Measured properties

formula & method & thermal conductivity [W/(m K)] \\
\hline
Si3N4 (amorphous, film, 400 nm film, interface resistance separated) & experiment & 4.88 \\